Experimental results

## CsAlSiO4 (powder, ABW framework type zeolite, orthorhombic, along a, 293 to 1273 K)
Experimental results
linear thermal expansion coefficient: -10 10⁻⁶/K

## ZrW2O8 (396 to 437 K)
Experimental results
linear thermal expansion coefficient: -17 10⁻⁶/K

## Ti (commercial purity, 294 to 373 K)
Experimental results
linear thermal expansion coefficient: 8.5 10⁻⁶/K

## Fe (150 K)
Experimental results
linear thermal expansion coefficient: 8.6 10⁻⁶/K

## Mg2SiO4 (forsterite, along a, 300 K)
Experimental results
linear thermal expansion coefficient: 6.6 10⁻⁶/K

## KNaCaTh(Si8O20) (tetragonal, along c, 573 K)
Experimental results
linear thermal expansion coefficient: 9 10⁻⁶/K

## ZnS (standard grade, 300 K)
Experimental results
linear thermal expansion coefficient: 7 10⁻⁶/K

## ZrSiO4 (tetragonal, along c, 573 to 1173 K)
Experimental results
linear thermal expansion coefficient: 6.2 10⁻⁶/K

## Ag (293 to 473 K)
Experimental results
linear thermal expansion coefficient: 20 10⁻⁶/K

## NaY(WO4)2 (I41/a, scheelite, Yb-doped, about 6 at% Yb in melt, along a, 473 to 1273 K)
Experimental results
linear thermal expansion coefficient: 8.5 10⁻⁶/K

## BaPrCo2O6 (oxygen-deficient (O6-δ), below about 250 °C, before chemical expansion onset)
Experimental results
linear thermal expansion coefficient: 19 10⁻⁶/K

## Zr (along c, 300 K)
Experimental results
linear thermal expansion coefficient: 6.9 10⁻⁶/K

## Cr
Experimental results
linear thermal expansion coefficient: 6.5 10⁻⁶/K

## TiC (Fm-3m, B1 (NaCl), MC_x)
Experimental results
linear thermal expansion coefficient: 7.4 10⁻⁶/K

## Fe2(MoO4)3 (orthorhombic Sc2(WO4)3 type, along a, 823 to 1023 K)
Experimental results
linear thermal expansion coefficient: -2.3 10⁻⁶/K

## NbB2 (along c)
Experimental results
linear thermal expansion coefficient: 8.4 10⁻⁶/K

## Ba0.5Sr0.5PrCo1.7Ni0.3O6 (double perovskite, oxygen-deficient (O6-delta), wide-range average, may include chemical expansion, 303 to 1173 K)
Experimental results
linear thermal expansion coefficient: 20 10⁻⁶/K

## ZrO2 (tetragonal)
Experimental results
linear thermal expansion coefficient: 11 10⁻⁶/K

## NbC0.884 (fcc, 298 to 2773 K)
Experimental results
linear thermal expansion coefficient: 8.8 10⁻⁶/K

## (ZrO2)0.92(Y2O3)0.08 (ceramic, 300 to 1273 K)
Experimental results
linear thermal expansion coefficient: 11 10⁻⁶/K

## K2Al4(Al2Si6O20)(OH)4 (muscovite, natural mica, in the basal plane, 273 to 473 K)
Experimental results
linear thermal expansion coefficient: 8.9 10⁻⁶/K

## BaAl2O4 (298 to 773 K)
Experimental results
linear thermal expansion coefficient: 6.7 10⁻⁶/K

## ZnCr2O4 (spinel, 1073 K)
Experimental results
linear thermal expansion coefficient: 7.1 10⁻⁶/K

## MgCr2O4 (picrochromite, 373 to 1273 K)
Experimental results
linear thermal expansion coefficient: 7.9 10⁻⁶/K